In the laboratory, KH2PO4 (at 633 nm, tetragonal, r41, unclamped (low frequency)) shows a Pockels coefficient of 8 pm/V.
According to lab measurements, LiTaO3 (rhombohedral, 3m, r13, clamped) has a Pockels coefficient of 7 pm/V.
According to lab measurements, SiO2 (at 630 nm, quartz, r11, clamped) has a Pockels coefficient of 0.29 pm/V.
According to lab measurements, BaTiO3 (at 546 nm, tetragonal, effective rc = r33-(n1/n3)^3 r13, unclamped) has a Pockels coefficient of 108 pm/V.
In the laboratory, LiNbO3 (R3c, r13) shows a Pockels coefficient of 8.6 pm/V.
In the laboratory, GaP (at 632.8 nm, r41, clamped (constant strain)) shows a Pockels coefficient of -0.97 pm/V.
In the laboratory, CdS (at 589 nm, wurtzite, r51, unclamped) shows a Pockels coefficient of 3.7 pm/V.
According to lab measurements, Ba2NaNb5O15 (at 633 nm, orthorhombic, r23, clamped, about 100 MHz, 298 K) has a Pockels coefficient of 8 pm/V.